Values from experiment

compound, source, electron mobility [cm²/(V s)]
GaAs (semi-insulating), experimental, 9200
"InAs (drift, 300 K)", experimental, 33000